formula	static permittivity (measured)
BaTiO3 (AC field extrapolated to 0 kV/cm, 293 K)	1800
Ge3N4 (amorphous, film, CVD film)	8
InP (Fe-doped)	12.6
Al2O3 (film, grown by atomic layer epitaxy)	8
KNbO3 (mm2, eps22, clamped, along b)	780
Si (Fd-3m, diamond, 298 K)	11.7
BaTiO3 (tetragonal 4mm, along a)	4300
Na0.5Bi4.5Ti4O15 (made by combustion synthesis)	82
CaZr0.96Ti0.04O3 (ceramic, at 1.6 kHz, 293 K)	34.7
Al2O3 (corundum, frequency printed as 10^10-10^13 Hz, along c, 298 K)	11.5
Bi0.43Pb0.57Sc0.43Ti0.57O3 (rhombohedral perovskite, poled, approximate, along [001], 298 K)	3000
Ca0.65La0.28Ce0.07Ti0.65Al0.35O3 (ceramic, microwave)	42.7
LiTaO3 (unclamped (constant stress), along c, 298 K)	44
Bi2Fe4O9 (made by combustion synthesis)	10
AgGaSe2 (I-42d, along c, 300 K)	7.76
CaSO4(H2O)2 (gypsum, at 75 cm wavelength, along principal axis I in the ac plane, 102.5 deg from c)	9.92
BaMgF4 (neither constant stress nor constant strain, along a)	14.75
BaCO3 (witherite, along c)	6.4
InSb (approximate)	18
SrBi2Ta2O9	200
NH4H2PO4 (tetragonal paraelectric, along c, 293 K)	14
Bi2WO6 (eps33, mono-domain, polar Z axis = a, along a, 298 K)	70
Ca5Ta2TiO12 (ceramic, microwave, 0.2 wt% Al2O3-B2O3-SiO2 glass added)	38
BaTiO3 (ceramic, poled, constant stress, perpendicular to poling axis, 298 K)	1623